Reported measurements

KSH (Fm-3m, β (rock salt), above 440 K) | measured | unit cell a = 6.61 Å
Na(NH4)(PO3OH)(H2O)4 (stercorite) | measured | unit cell a = 10.636 Å, b = 6.919 Å, c = 6.436 Å